formula, source, diffusion prefactor D0 [cm²/s]
"Ni (for D, 670 to 1280 K)", experimental, 0.00527
"Ti (alpha, for Mn, along c, 878 to 1135 K)", experimental, 0.049
"Si (positive interstitial, from pairing kinetics with boron, for Cr, 297 to 369 K)", experimental, 0.06
"Fe0.9981Ni0.0019 (polycrystal, γ, for Ni)", experimental, 1.09
"Ti (polycrystal, β, second term (A2) of two-exponential fit, for Cr, 1243 to 1923 K)", experimental, 0.005
"SiO2 (amorphous, vitreous silica, 22Na tracer, Infrasil fused quartz, for Na, 443 to 523 K)", experimental, 2.13
CaFe2O4 (for Ca), experimental, 30
"Fe (Fm-3m, γ, for H, 1495 to 1642 K)", experimental, 0.0029
"Pd0.7Ag0.3 (dilute hydrogen, for H, 533 to 913 K)", experimental, 0.00221
BaTiO3 (for Ba), experimental, 0.8
"LiNbO3 (paired with 1.1 eV activation energy, for H)", experimental, 4
"Fe (for C, 1073 to 1673 K)", experimental, 0.15